composition	zone-centre TO phonon (experimental) [cm⁻¹]
Hg0.8Cd0.2Te (F-43m, zincblende, upper of two TO modes, 77 K)	150